composition & method & density [g/cm³] \\
\hline
In2Te3 (solid at the melting point, 940 K) & experiment & 5.77 \\
NH4PH2O2 (298 K) & experiment & 1.634 \\
Ca4MnFe4(PO4)6(OH)4(H2O)12 (zodacite, measured specific gravity) & experiment & 2.68 \\
MoO2.4F0.6 (Pm-3m, ReO3 type, X-ray density) & experiment & 4.22 \\
Cs2ZnSn3S8 (α, monoclinic, calculated from X-ray cell) & experiment & 3.786 \\
LiTaO3 & experiment & 7.43 \\
NaBO3(H2O)4 & experiment & 1.7 \\
Co (P63/mmc, hcp, 298 K) & experiment & 8.9 \\
Al2O3 (sapphire, true density) & experiment & 3.97 \\
Cu2SnS3 (tetragonal, directly measured) & experiment & 4.62 \\
CeB6 & experiment & 4.797 \\
Ag (native metal, typical average) & experiment & 10.49 \\